Values from experiment

- AlN (ceramic, commercial substrate): thermal conductivity (measured) 170 W/(m K)
- SiO2 (amorphous, glass, glass at the glass transition, 1400.9 K): thermal conductivity (measured) 1.86 W/(m K)
- CaCO3: thermal conductivity (measured) 2.3 W/(m K)
- Cu0.893Ni0.107 (composition converted from weight %, 293.15 K): thermal conductivity (measured) 58.1 W/(m K)
- BeO (1773 K): thermal conductivity (measured) 14.2 W/(m K)
- SiO2 (amorphous, fused silica, 400 K): thermal conductivity (measured) 1.5 W/(m K)
- (Mg0.93Fe0.07)2SiO4 (forsterite, 298 K): thermal conductivity (measured) 5.13 W/(m K)
- TlBr0.42I0.58 (CsCl type): thermal conductivity (measured) 0.544 W/(m K)